- B4C (298 K): thermal conductivity (experimental) 36 W/(m K)
- SiC (alpha, 75 K): thermal conductivity (experimental) 2800 W/(m K)
- BeO (ceramic, 99.5% pure ceramic): thermal conductivity (experimental) 240 W/(m K)
- Ni (99.87% pure, 293 K): thermal conductivity (experimental) 90 W/(m K)